Laboratory data

By experiment, one obtains for LiGaS2 (β-NaFeO2 type) a unit cell of a = 6.519 Å, b = 7.872 Å, c = 6.238 Å.

By experiment, one obtains for U2V2O11 (monoclinic) a unit cell of a = 9.78 Å, b = 13.14 Å, c = 7.152 Å.